CePt₅
Bandgap: 0 eV

CeNi₂Sn₂
Bandgap: 0 eV